Reported measurements

## GaP (heavy holes)
Measured results
hole mass: 0.5 m_e

## GaSb (298 K)
Measured results
hole mass: 0.5 m_e

## InSb (F-43m, zincblende, heavy holes)
Measured results
hole mass: 0.34 m_e

## Si (averaged over directions, heavy holes, 4 K)
Measured results
hole mass: 0.5 m_e